{"formula": "BiCoO3 (powder, tetragonal, C-type)", "source": "experimental", "magnetic order": "antiferromagnetic"}
{"formula": "TbZn (Pm-3m, CsCl type)", "source": "experimental", "magnetic order": "ferromagnetic"}
{"formula": "NdNi0.67Si1.33 (P6/mmm, AlB2 type)", "source": "experimental", "magnetic order": "ferromagnetic"}
{"formula": "K2Cr8O16 (hollandite)", "source": "experimental", "magnetic order": "ferromagnetic"}